{"formula": "InAs0.145Sb0.855 (film, band edge, extrapolated to zero energy)", "source": "measured", "electron mass [m_e]": 0.0088}
{"formula": "InSb (polaron mass)", "source": "measured", "electron mass [m_e]": 0.014}